As measured, Mg2Sn (Fm-3m, fluorite type (C1)) is found to have a unit cell of a = 6.777 Å.

Ba(Mg0.5Re0.5)O3 (perovskite, (NH4)3FeF6 type) was studied experimentally, and its unit cell equals a = 8.082 Å.